Reported measurements

Task: give the experimental result for Ni2In (P63/mmc, β, B8).
Answer: unit cell a = 4.19 Å, c = 5.15 Å

Q: What unit cell has been measured for KAlSi3O8 (microcline)?
A: a = 8.64 Å, b = 12.93 Å, c = 7.19 Å.

Q: What unit cell has been measured for Y3Fe5O12 (Ia-3d, garnet, 1173 K)?
A: a = 12.49 Å.

Q: What unit cell has been measured for KIO2F2?
A: b = 5.97 Å.

Task: give the experimental result for Ca(IO3)2 (lautarite).
Answer: unit cell a = 7.15 Å, b = 11.3 Å, c = 7.28 Å

Task: give the experimental result for Ca2.93Mn0.03Na0.03Mg0.07Al0.10Ti0.44Fe1.67Si2.74O12 (Ia-3d, garnet, natural Ti-garnet).
Answer: unit cell a = 12.11 Å

Q: What unit cell has been measured for Lu3Fe5O12 (Ia-3d, garnet)?
A: a = 12.29 Å.

Task: give the experimental result for K0.52Nb0.53Ga0.51As1.06O5 (powder, KTP type).
Answer: unit cell a = 10.87 Å, b = 13.24 Å, c = 6.66 Å

Q: What unit cell has been measured for Ga4.62Ge1.38O9.69 (mullite type)?
A: a = 7.87 Å, b = 8.03 Å, c = 3.01 Å.

Q: What unit cell has been measured for Ag1.55Cu0.45S (cubic (I), 573 K)?
A: a = 6.11 Å.

Task: give the experimental result for C (Fd-3m, diamond, 293 K).
Answer: unit cell a = 3.56 Å

Task: give the experimental result for Ni48Mn39In13 (Pm-3m, polycrystal, B2, as-spun ribbon, 298 K).
Answer: unit cell a = 3 Å